Measured properties

[measured] Cu2ZnSiS4 (orthorhombic, wurtzite-derived): band gap = 2.9 eV
[measured] GaAs (Si-doped): band gap = 1.4 eV
[measured] CuGaS2 (I-42d, chalcopyrite, A-exciton series limit, E parallel c, exciton reflectivity spectra, 10 K): band gap = 2.5 eV
[measured] Li4HgSn2Se7 (monoclinic): band gap = 2.1 eV
[measured] SnSe (grown by direct vapour transport): band gap = 1.1 eV
[measured] SiC (P63mc, 2H, excitonic gap, exciton binding energy not added, 2 K): band gap = 3.3 eV
[measured] CuAlSe2 (from A exciton series, wavelength-modulated reflectivity, 10 K): band gap = 2.8 eV
[measured] LuPO4 (approximate): band gap = 8.3 eV